Ni(UO2)2(AsO3)2(H2O)7 (dymkovite) was studied experimentally, and its monoclinic angle β equals 99.62 °.
As measured, (IO)2SO4 (monoclinic, 100 K) is found to have a monoclinic angle β of 125.17 °.